{"formula": "ZnS (cubic)", "source": "experimental", "spin-orbit splitting of the valence band [eV]": 0.07}
{"formula": "CuInSe2 (I-42d, chalcopyrite, 77 K)", "source": "experimental", "spin-orbit splitting of the valence band [eV]": 0.23}
{"formula": "GaN (P63mc, wurtzite, 300 K)", "source": "experimental", "spin-orbit splitting of the valence band [eV]": 0.017}
{"formula": "GaSb", "source": "experimental", "spin-orbit splitting of the valence band [eV]": 0.77}
{"formula": "InAs (F-43m, zincblende)", "source": "experimental", "spin-orbit splitting of the valence band [eV]": 0.367}
{"formula": "HgSe (12 K)", "source": "experimental", "spin-orbit splitting of the valence band [eV]": 0.45}
{"formula": "CuCl", "source": "experimental", "spin-orbit splitting of the valence band [eV]": -0.049}
{"formula": "GaP0.87As0.13 (film, single-crystal epitaxial film, 300 K)", "source": "experimental", "spin-orbit splitting of the valence band [eV]": 0.15}
{"formula": "ZnTe (cubic)", "source": "experimental", "spin-orbit splitting of the valence band [eV]": 0.91}
{"formula": "ZnTe (zincblende)", "source": "experimental", "spin-orbit splitting of the valence band [eV]": 1}
{"formula": "CuAlS2 (I-42d, chalcopyrite, from interband transitions, quasi-cubic model)", "source": "experimental", "spin-orbit splitting of the valence band [eV]": 0}
{"formula": "CdTe (F-43m, zincblende, approximate)", "source": "experimental", "spin-orbit splitting of the valence band [eV]": 0.95}
{"formula": "CdTe", "source": "experimental", "spin-orbit splitting of the valence band [eV]": 0.949}
{"formula": "GaSb (298 K)", "source": "experimental", "spin-orbit splitting of the valence band [eV]": 0.7}
{"formula": "CdSiP2 (300 K)", "source": "experimental", "spin-orbit splitting of the valence band [eV]": 0.09}
{"formula": "CdSe", "source": "experimental", "spin-orbit splitting of the valence band [eV]": 0.43}